## TlBa2CaCu2O7 (Tl-1212, approximate)
Experimental results
superconducting temperature: 85 K

## HgBa2Ca2Cu3O8 (almost optimally doped)
Experimental results
superconducting temperature: 130 K

## HgBa2Ca2Cu3O8 (zero pressure)
Experimental results
superconducting temperature: 134 K

## Hg0.13Sn0.87 (HgSn6 intermediate phase, 3.74 valence electrons per atom)
Experimental results
superconducting temperature: 4.8 K

## BaPb0.7Bi0.3O3 (perovskite, approximate)
Experimental results
superconducting temperature: 13 K

## TlSrLaCuO5 (1201)
Experimental results
superconducting temperature: 46 K

## W (nominal value)
Experimental results
superconducting temperature: 0.015 K

## YBa2Cu3O7 (oxygen-deficient)
Experimental results
superconducting temperature: 90 K

## TlSr1.5La0.5CaCu2O7 (Tl-1212, onset)
Experimental results
superconducting temperature: 90 K

## TaC
Experimental results
superconducting temperature: 9.7 K

## FeTe0.5Se0.5 (polycrystal, approximate; nearly independent of excess Fe from 0 to 0.15)
Experimental results
superconducting temperature: 14 K

## Pr0.4Y0.6Ba2Cu3O7 (2.5% of rare earth sites occupied by Yb)
Experimental results
superconducting temperature: 42 K

## YBa2Cu3O7 (film, zero resistance, oxygen-annealed, porous film)
Experimental results
superconducting temperature: 88.4 K

## CoSi2
Experimental results
superconducting temperature: 1.45 K

## YBa2Cu3O7 (fully oxygenated, 0.167 at.% 57Fe substituted for Cu)
Experimental results
superconducting temperature: 92 K

## (Cu0.5C0.5)Ba2Ca3Cu4O11 (P4/mmm, maximum Tc, oxygen content 11+δ)
Experimental results
superconducting temperature: 117 K